Experimental results

Experiments find that PbSe (Fm-3m, rock salt, 76 K) has a thermal conductivity of 0.055 W/(cm K).
Experiments find that Si (Fd-3m, diamond, 300 K) has a thermal conductivity of 1.4 W/(cm K).
Experiment gives SiC (293 K) a thermal conductivity of 4 W/(cm K).
Experiment gives BeO (film, hexagonal, c-axis-oriented film on glass, in the basal plane, 298 K) a thermal conductivity of 0.6 W/(cm K).
Experiment gives Sn (273 K) a thermal conductivity of 0.68 W/(cm K).
Experiment gives Al2O3 (R-3c, α (corundum), 77 K) a thermal conductivity of 10 W/(cm K).
Experiments find that S (amorphous, recommended value, high purity, 150 K) has a thermal conductivity of 0.0018 W/(cm K).
Experiments find that Fe (at least 99.9% pure, 14 K) has a thermal conductivity of 9 W/(cm K).
Experiment gives Co (polycrystal, 373.2 K) a thermal conductivity of 0.89 W/(cm K).
Experiments find that Na0.804WO3 (second run, along [100], 537 K) has a thermal conductivity of 0.19 W/(cm K).
Experiment gives Y3Al5O12 (Ia-3d, garnet, Nd-doped laser crystal) a thermal conductivity of 0.13 W/(cm K).
Experiment gives In (373 K) a thermal conductivity of 0.8 W/(cm K).
Experiments find that TiO2 (573 K) has a thermal conductivity of 0.06 W/(cm K).
Experiments find that Y3Al5O12 (Ia-3d, garnet, doped with 1 at% Nd, 100 K) has a thermal conductivity of 0.58 W/(cm K).
Experiments find that U (Cmcm, α, 473 K) has a thermal conductivity of 0.3 W/(cm K).
Experiment gives Be (hcp, 298 K) a thermal conductivity of 2 W/(cm K).
Experiment gives SiO2 (amorphous, fused silica) a thermal conductivity of 0.015 W/(cm K).
Experiments find that Ge (Fd-3m, diamond cubic) has a thermal conductivity of 0.55 W/(cm K).
Experiments find that Pd (fcc) has a thermal conductivity of 0.76 W/(cm K).
Experiment gives SnSe (orthorhombic distorted rock salt, 300 K) a thermal conductivity of 0.02 W/(cm K).
Experiment gives BeAl2O4 (Pnma, olivine) a thermal conductivity of 0.23 W/(cm K).
Experiment gives SiC (mixed 6H and 15R, p-type, heavily doped, impurity 4e19 per cm3, in the basal plane, 86 K) a thermal conductivity of 0.51 W/(cm K).
Experiments find that TiB2 has a thermal conductivity of 0.8 W/(cm K).
Experiment gives ZrN (ceramic, hot-pressed, density 6.50 g/cm3, 408.2 K) a thermal conductivity of 0.11 W/(cm K).
Experiments find that Al2O3 (R-3c, ceramic, α, 99.5% pure, not fully dense (3.87 g/cm3), 373 K) has a thermal conductivity of 0.26 W/(cm K).
Experiments find that Cu (purity at least 99.9%, 25 K) has a thermal conductivity of 68 W/(cm K).
Experiments find that Cu0.706Zn0.294 (brass, 30% Zn by weight, 573 K) has a thermal conductivity of 1.5 W/(cm K).
Experiments find that SiO2 (quartz, recommended values, high purity, in the basal plane, 200 K) has a thermal conductivity of 0.095 W/(cm K).
Experiment gives Be3Al2Si6O18 (P6/mcc, beryl, green natural crystal, along c, 393.2 K) a thermal conductivity of 0.043 W/(cm K).
Experiment gives LiF (Fm-3m, rocksalt, 298 K) a thermal conductivity of 0.18 W/(cm K).
Experiments find that Ni (1000 K) has a thermal conductivity of 0.72 W/(cm K).
Experiments find that Cu (solid near its melting point) has a thermal conductivity of 3.3 W/(cm K).